Task: give the experimental result for Hf (0 K).
Answer: cohesive energy 6.44 eV per atom